Laboratory data

Measurements on Y3Fe2(AlO4)3 (Ia-3d, garnet) yield a unit cell of a = 12.161 Å.